Measured properties

## HfNiSn (F-43m, half-Heusler, MgAgAs type)
Experimental results
unit cell: a = 6.08 Å

## NiP2 (NiP2 type, monoclinic)
Experimental results
unit cell: b = 5.62 Å